Experimental results

- InSb (298 K): heat capacity (measured) 11.82 cal/(mol K)
- NiSO4(H2O)6 (291 to 325 K): heat capacity (measured) 82 cal/(mol K)
- CrB (298 K): heat capacity (measured) 8.561 cal/(mol K)
- Sb2S3 (mean value over a temperature interval, 298 K): heat capacity (measured) 28.62 cal/(mol K)
- CrSb2 (298 K): heat capacity (measured) 19.7 cal/(mol K)
- TlI (α, 298 K): heat capacity (measured) 12.556 cal/(mol K)
- ZnCl2 (298 K): heat capacity (measured) 17 cal/(mol K)
- CrN (298 K): heat capacity (measured) 11 cal/(mol K)
- Sr(NO3)2 (298 K): heat capacity (measured) 35.82 cal/(mol K)
- CaUO4 (α, 298 K): heat capacity (measured) 31.178 cal/(mol K)
- Hf (alpha, 298 K): heat capacity (measured) 6.15 cal/(mol K)
- CaSO4 (anhydrite, insoluble, 298 K): heat capacity (measured) 23.82 cal/(mol K)
- KBr (300 K): heat capacity (measured) 12.488 cal/(mol K)
- Ti (273 K): heat capacity (measured) 5.88 cal/(mol K)
- Ce2(MoO4)3 (273 to 297 K): heat capacity (measured) 96 cal/(mol K)
- AgO (298 K): heat capacity (measured) 10.76 cal/(mol K)
- (NH4)2SO4 (298 K): heat capacity (measured) 44.756 cal/(mol K)
- NiSi (298 K): heat capacity (measured) 10.338 cal/(mol K)
- Rb (298 K): heat capacity (measured) 6.9 cal/(mol K)
- ThC1.93 (monoclinic, 298.15 K): heat capacity (measured) 13.55 cal/(mol K)
- KI (298 K): heat capacity (measured) 13.6 cal/(mol K)
- C (Fd-3m, diamond, 298 K): heat capacity (measured) 1.44 cal/(mol K)
- BaCl2: heat capacity (measured) 18.8 cal/(mol K)
- VC (293 K): heat capacity (measured) 7.97 cal/(mol K)